Measured properties

- NbN (powder, cubic, combustion-synthesized powder): microindentation hardness (experimental) 1670 kgf/mm²
- CrSi2 (load 50 g): microindentation hardness (experimental) 1130 kgf/mm²
- W (film, electrodeposited, fused fluoride bath): microindentation hardness (experimental) 360 kgf/mm²
- Ta2Si (I4/mcm, C16, 100 g load): microindentation hardness (experimental) 1500 kgf/mm²
- EuB6 (load 100 g): microindentation hardness (experimental) 2660 kgf/mm²
- Sn (β, cast, high purity): microindentation hardness (experimental) 5.3 kgf/mm²
- Mo3Si (Pm-3n, ceramic, A15, 100 g load, hot-pressed): microindentation hardness (experimental) 1310 kgf/mm²